Laboratory data

compound	Debye temperature (measured) [K]
Ba8Ga16Sn30 (I-43m, type-VIII clathrate, elastic)	207
Ba8Cu4Ga4Si38 (type-I clathrate, resistivity)	300
Zn (limit T to 0 K, calorimetric)	329
Mg (high-temperature value, from about a third of theta to theta, resistivity)	340